Measured properties

Researchers measured Mg3(PO4)2 and found that its heat of fusion is 29 kcal/mol.

When K (bcc) is measured, the heat of fusion is 0.57 kcal/mol.

Researchers measured TlBr and found that its heat of fusion is 3.6 kcal/mol.

When Ag (Fm-3m, fcc) is measured, the heat of fusion is 2.9 kcal/mol.